Experimental results

- GaAs (film, shallow acceptor ionization energy, p-type epitaxial, for Zn): defect level above the valence band (experimental) 0.0305 eV
- Ge (Fd-3m, diamond, acceptor, for In): defect level above the valence band (experimental) 0.0112 eV
- Si (donor, tetrahedral interstitial site, for Fe): defect level above the valence band (experimental) 0.39 eV
- Ge (double donor, singly ionised Se+ level, for Se): defect level above the valence band (experimental) 0.22 eV
- Si (grown-in impurity, for Cr): defect level above the valence band (experimental) 0.31 eV
- Si (donor, pair axis <111>, for Cr-B pair): defect level above the valence band (experimental) 0.29 eV
- SiC (P63mc, 6H, acceptor, thermal activation energy from photoionization band analysis, for B): defect level above the valence band (experimental) 0.394 eV
- SiC (P63mc, 6H, acceptor, optical ionisation, for B): defect level above the valence band (experimental) 0.73 eV
- SiC (deep boron-related level, site uncertain, for B): defect level above the valence band (experimental) 0.65 eV
- C (diamond, deep acceptor, -/0 transition, for divacancy): defect level above the valence band (experimental) 1.7 eV
- Si (double acceptor level, for Zn, 298 K): defect level above the valence band (experimental) 0.57 eV
- Si (acceptor, substitutional, for In): defect level above the valence band (experimental) 0.155 eV
- GaN (acceptor, approximate, from broad emission band assuming conduction band to acceptor recombination, for Cd, 2 K): defect level above the valence band (experimental) 0.5 eV
- Si (for Nb): defect level above the valence band (experimental) 0.12 eV
- Si (Al-doped p-type, one of two bistable pair configurations, assignment tentative, for Fe-Al pair): defect level above the valence band (experimental) 0.13 eV
- SiC (P63mc, film, 4H, boron-related D centre, not the shallow B acceptor, for B): defect level above the valence band (experimental) 0.55 eV